Measured properties

Researchers measured UO2 and found that its melting point is 3075 K.